[measured] NaSi7O13(OH)3 (dehydrated magadiite, monoclinic, natural, vacuum dried): unit cell = a = 7.3 Å, b = 7.3 Å, c = 13.73 Å
[measured] Pa (I4/mmm, α-Pa type): unit cell = a = 3.94 Å, c = 3.24 Å
[measured] BeO (P63mc, wurtzite): unit cell = a = 2.7 Å, c = 4.39 Å
[measured] Cu2ZnSnS4 (film, co-evaporated, Cu/(Zn+Sn)=0.90, Zn/Sn=1.0): unit cell = a = 5.43 Å, c = 10.84 Å
[measured] La3Ge2S8I: unit cell = a = 16.16 Å, b = 7.98 Å, c = 11.02 Å
[measured] Ni(OH)2: unit cell = a = 3.12 Å, c = 4.59 Å
[measured] Cu5FeS4 (high bornite (cubic), high-temperature form): unit cell = a = 5.5 Å
[measured] AlN (F-43m, zincblende): unit cell = a = 4.36 Å
[measured] Mo3Ga (Pm-3n, A15): unit cell = a = 4.94 Å
[measured] BaNi2(AsO4)2 (R-3, 4.2 K): unit cell = a = 4.94 Å, c = 23.43 Å
[measured] Ca10(PO4)6F2 (powder, apatite): unit cell = a = 9.4 Å, c = 6.89 Å
[measured] LiLuO2 (α-LiFeO2 type): unit cell = a = 4.37 Å, c = 9.95 Å
[measured] Mn2CrO4 (tetragonally distorted spinel, pseudo-cubic face-centred cell axes): unit cell = a = 8.33 Å
[measured] UO2MoO4(H2O)4 (umohoite): unit cell = a = 14.3 Å, b = 7.5 Å, c = 6.38 Å
[measured] SnS (Fm-3m, film, rock-salt, minority phase in film heated at 150 C, mixed with orthorhombic SnS): unit cell = a = 5.8 Å
[measured] HAl11O17(H2O)0.395 (P63/mmc, β-alumina, hydrated, prepared by sulfuric acid route): unit cell = c = 22.7 Å